[lab-measured] Al2O3 (R-3c, sapphire, whiskers, along whisker axis): Young's modulus = 410 GPa
[lab-measured] Zr (commercially pure, grade 702): Young's modulus = 108 GPa
[lab-measured] SiC (ceramic): Young's modulus = 382 GPa
[lab-measured] Mo (973 K): Young's modulus = 304.01 GPa
[lab-measured] Ni (polycrystal): Young's modulus = 201.5 GPa
[lab-measured] Al2O3 (ceramic, 1273 K): Young's modulus = 324 GPa
[lab-measured] Al2O3 (R-3c, sapphire, 298 K): Young's modulus = 385 GPa
[lab-measured] Al (polycrystal, 298 K): Young's modulus = 69.14 GPa
[lab-measured] Ba8Ag5Si41 (sample density 3.99 g/cm3, 298 K): Young's modulus = 122 GPa
[lab-measured] Ar (solid, 0 K): Young's modulus = 3.5 GPa
[lab-measured] C (diamond, approximate value): Young's modulus = 1140 GPa
[lab-measured] Al2O3 (298 K): Young's modulus = 414 GPa